- Ir (0 K): cohesive energy (lab-measured) 6.94 eV per atom
- Rh (0 K): cohesive energy (lab-measured) 5.52 eV per atom
- HfC (Fm-3m, NaCl type): cohesive energy (lab-measured) 8.225 eV per atom
- K (0 K): cohesive energy (lab-measured) 0.95 eV per atom
- Be: cohesive energy (lab-measured) 3.31 eV per atom
- Cu (298 K): cohesive energy (lab-measured) 3.63 eV per atom
- NbO (heat of atomization of crystalline solid): cohesive energy (lab-measured) 7.3 eV per atom
- La2Se3: cohesive energy (lab-measured) 5.11 eV per atom
- GaP: cohesive energy (lab-measured) 3.77 eV per atom
- Zn (hcp): cohesive energy (lab-measured) 1.35 eV per atom
- Mo (enthalpy of atomization): cohesive energy (lab-measured) 6.82 eV per atom
- Rb2O: cohesive energy (lab-measured) 2.57 eV per atom
- SiO2 (amorphous, silica glass, mean atomisation enthalpy): cohesive energy (lab-measured) 6.42 eV per atom
- Nb (Im-3m, bcc): cohesive energy (lab-measured) 7.57 eV per atom
- Ta (tabulated as surface binding energy, taken equal to cohesive energy): cohesive energy (lab-measured) 8.1 eV per atom
- TiF4: cohesive energy (lab-measured) 5.06 eV per atom
- Np (orthorhombic): cohesive energy (lab-measured) 4.9 eV per atom
- W (bcc, sublimation energy, Einstein model analysis): cohesive energy (lab-measured) 8.81 eV per atom
- IrS2: cohesive energy (lab-measured) 4.77 eV per atom
- Mg (0 K): cohesive energy (lab-measured) 1.57 eV per atom
- MnO (cubic, atomization enthalpy at 298 K, 298 K): cohesive energy (lab-measured) 4.76 eV per atom
- MgO: cohesive energy (lab-measured) 5.2 eV per atom
- Si (Fd-3m, diamond): cohesive energy (lab-measured) 4.75 eV per atom
- IrO2 (tetragonal, 0 K): cohesive energy (lab-measured) 4.6736 eV per atom
- Au: cohesive energy (lab-measured) 3.93 eV per atom
- Th (heat of vaporization at room temperature, 298 K): cohesive energy (lab-measured) 5.92 eV per atom
- K (standard sublimation enthalpy): cohesive energy (lab-measured) 0.92 eV per atom
- Y (standard sublimation enthalpy): cohesive energy (lab-measured) 4.4 eV per atom
- Ru (tabulated as surface binding energy, taken equal to cohesive energy): cohesive energy (lab-measured) 6.74 eV per atom
- YI3: cohesive energy (lab-measured) 3.46 eV per atom
- C (Fd-3m, diamond): cohesive energy (lab-measured) 7.32 eV per atom
- Ni (tabulated as surface binding energy, taken equal to cohesive energy): cohesive energy (lab-measured) 4.44 eV per atom